Values from experiment

Task: give the experimental result for Zn (approximate, surface-state dependent).
Answer: work function 4.34 eV